Measured properties

Ba2ZnS3 (orthorhombic) | measured | melting point 977 °C
Nb2C (hcp) | measured | melting point 3090 °C
CeAl (incongruent (peritectic decomposition)) | measured | melting point 845 °C
Y3Al5O12 (Nd-doped) | measured | melting point 1940 °C
LiAlCl4 | measured | melting point 143.5 °C
Cr2B5 | measured | melting point 1999 °C
LiClO3 | measured | melting point 127.6 °C
Fe (Im-3m, δ (bcc)) | measured | melting point 1530 °C